Reported measurements

Task: give the experimental result for Hg2Cl2 (tetragonal, 298 K).
Answer: heat capacity 102.1 J/(mol K)

Q: What heat capacity has been measured for SiO2 (amorphous, electrically fused quartz (Type I))?
A: 46.2 J/(mol K).